Experimental results

As measured, Al2S3 (P61, four-coordinate Al, for Al-S) is found to have a bond length of 2.248 Å. HfSe2 (CdX2 type (layered), for Hf-Se) was studied experimentally, and its bond length equals 2.66 Å. MgNH4AsO4(H2O)6 (average, for As-O) was studied experimentally, and its bond length equals 1.688 Å. NH4BrICl (for I-Br) was studied experimentally, and its bond length equals 2.51 Å. As measured, PrP (Fm-3m, NaCl type, for Pr-P) is found to have a bond length of 2.93 Å. Lu2SiO5 (C2/c, monoclinic C2/c, mean, 7-coordinated Lu(I) site, for Lu-O) was studied experimentally, and its bond length equals 2.277 Å. As measured, CaBe2P2O8 (P21/c, hurlbutite, Be2-O6, for Be-O) is found to have a bond length of 1.59 Å. As measured, Cd(Hg2)2Hg3O4(CrO4)2 (P-1, Hg2-Hg3 within mercurous dumbbell, for Hg-Hg) is found to have a bond length of 2.5301 Å. As measured, Fe4Al18Si8O46(OH)2 (C2/m, staurolite, mean of 6 bonds, Al2 site, for Al-O) is found to have a bond length of 1.905 Å. As measured, Mn3Al2Si3O12 (Ia-3d, garnet, octahedral Y site, for Al-O) is found to have a bond length of 1.901 Å. As measured, PuCo2 (Fd-3m, Cu2Mg type, for Pu-Pu) is found to have a bond length of 3.066 Å. As measured, Zn4Sb3 (β, shorter Sb2-Sb2 distance in chains, for Sb-Sb) is found to have a bond length of 2.82 Å. As measured, ZrAl (Cmcm, for Zr-Zr) is found to have a bond length of 3.35 Å. As measured, Mg(PO2Cl2)2(POCl3)2 (P-1, Mg-O(6), O of PO2Cl2 group, for Mg-O) is found to have a bond length of 2.01 Å. Ca3Si3O9 (wollastonite-Tc, average over silicate tetrahedra, refined structure, for Si-O) was studied experimentally, and its bond length equals 1.624 Å. As measured, CuHfSi2 (P4/nmm, AsCuSiZr type, for Si-Si) is found to have a bond length of 2.64 Å. W (β (cubic), for W-W) was studied experimentally, and its bond length equals 2.53 Å. NaBiO3 (first coordination sphere of two-shell fit, for Bi-O) was studied experimentally, and its bond length equals 2.13 Å. Mg3Al2Si3O12 (Ia-3d, garnet (pyrope), mean over coordination polyhedron, for Si-O) was studied experimentally, and its bond length equals 1.635 Å. As measured, Cd (hcp, for Cd-Cd) is found to have a bond length of 2.979 Å. MnP (Pnma, MnP type, in zigzag chains, for Mn-Mn) was studied experimentally, and its bond length equals 2.695 Å. Na2S2O4 (P2/c, for S-O) was studied experimentally, and its bond length equals 1.496 Å. Ce2C3 (I-43d, Pu2C3 type, for C-C) was studied experimentally, and its bond length equals 1.276 Å. As measured, SrCr2O7 (P42/nmc, Cr(2), terminal O, trans to bridging O, for Cr-O) is found to have a bond length of 1.6 Å.